Values from experiment

In the laboratory, CaMgSi2O6 (C2/c, polycrystal, diopside, quasi-isotropic average) shows a Young's modulus of 165 GPa. According to lab measurements, Si3N4 (whisker, along fibre axis) has a Young's modulus of 373 GPa. In the laboratory, Nb (modulus in tension) shows a Young's modulus of 103 GPa. According to lab measurements, TiSi2 (orthorhombic) has a Young's modulus of 256 GPa. In the laboratory, GaAs (along [110]) shows a Young's modulus of 122 GPa. In the laboratory, Mn (I-43m, A12) shows a Young's modulus of 196 GPa. In the laboratory, Al2O3 (polycrystal, trigonal, isotropic average from single-crystal data, 293 K) shows a Young's modulus of 402 GPa. According to lab measurements, Al2O3 (ceramic, submicron grains) has a Young's modulus of 390 GPa. In the laboratory, Au (fcc, 99.99% purity) shows a Young's modulus of 80 GPa. According to lab measurements, TiN (film, PVD film 3.3 um thick on tool steel, isotropic layer model) has a Young's modulus of 359 GPa. According to lab measurements, Al2O3 (298 K) has a Young's modulus of 325 GPa. In the laboratory, SiC (ceramic, sintered polycrystalline fiber, density 3.15 g/cm3) shows a Young's modulus of 400 GPa.